Laboratory data

composition, source, unit cell
Ce2S3 (α (orthorhombic)), lab-measured, "a = 7.513 Å, c = 4.091 Å"
"Fe (Im-3m, bcc, 293 K)", lab-measured, a = 2.869 Å
"LiZn9 (distorted hcp, Zn-like)", lab-measured, "a = 2.78 Å, c = 4.39 Å"
"Mn0.65N0.35 (ζ, h.c.p. Mn sublattice, 35.0 at.% N, random interstitial N)", lab-measured, "a = 2.834 Å, c = 4.537 Å"
"Kr (Fm-3m, fcc)", lab-measured, a = 5.72 Å
"V2AlC (P63/mmc, powder, 211 MAX)", lab-measured, c = 13.13 Å
"Pu6Fe (I4/mcm, U6Mn type)", lab-measured, c = 5.347 Å
PbNb2O6 (orthorhombic ferroelectric), lab-measured, "a = 17.65 Å, b = 17.91 Å, c = 7.736 Å"
Al2TiO5 (tialite), lab-measured, "a = 3.587 Å, b = 9.424 Å, c = 9.629 Å"
"Na (Fm-3m, A1, incomplete transformation by working at -253 C)", lab-measured, a = 5.35 Å
"YFe11TiN0.8 (I4/mmm, ThMn12 type)", lab-measured, c = 4.8 Å
"CuSiO2(OH)2 (R-3, dioptase)", lab-measured, "a = 14.66 Å, c = 7.83 Å"
"Ag1.55Cu0.45S (jalpaite, III, tetragonal, 298 K)", lab-measured, "a = 8.673 Å, c = 11.756 Å"
"CsSH (Pm-3m, B2 (CsCl type))", lab-measured, a = 4.29 Å
DyNi5Ge3 (YNi5Si3 type), lab-measured, "a = 19.065 Å, b = 3.864 Å, c = 6.787 Å"
K3Co(NO2)6 (J2_1 or related), lab-measured, a = 10.47 Å